compound, source, density [kg/m³]
SiC (303 K), measured, 3150
"Cl (solid, 113 K)", measured, 2030
Fe (1073 K), measured, 7622
BaS (298 K), measured, 4200
TiO2 (298 K), measured, 4156
"Al (sheet, approximate handbook value)", measured, 2700
VB2, measured, 5070
Sn (β), measured, 7310
"Mn (I-43m, α, 293 K)", measured, 7440
Se (293 K), measured, 4816
"CO2 (solid, 213 K)", measured, 1522
Cd2Nd8(SiO4)6O2 (P63/m), measured, 5800
"Mg2(OH)2CO3(H2O)3 (C2/m, artinite, 289 K)", measured, 2040
Nb (293 K), measured, 8571
"CaSO4(H2O)2 (C2/c, gypsum)", measured, 2320
BaF2 (cubic m3m), measured, 4886
"Cr2O3 (R-3c, corundum)", measured, 5220
"CeVO4 (I41/amd, 295 K)", measured, 4730
"Co (hcp, 298 K)", measured, 8836
"Cu (polycrystal, commercially pure C1100)", measured, 8890
"Al2O3 (R-3c, corundum)", measured, 3986
La3Ga5SiO14 (langasite), measured, 5743
Cu (293 K), measured, 8939
Pb (150 K), measured, 11520
"PbTe (cubic, 300 K)", measured, 8242
"Cu (cast-rolled, average, 298 K)", measured, 8906
"Pb(Mg0.2333Nb0.4667Ti0.3)O3 (pseudo-tetragonal (4mm), poled along [001])", measured, 8038.4
"Al (face-centered cubic, 293 K)", measured, 2700
"Al2O3 (R-3c, sapphire, 400 K)", measured, 3960
"InSb (zincblende, 298 K)", measured, 5780
Ar (solid), measured, 1636
"SiO2 (amorphous, silica glass fiber)", measured, 2200